Reported measurements

As measured, Pt0.909Rh0.091 is found to have a density of 20.65 g/cm³.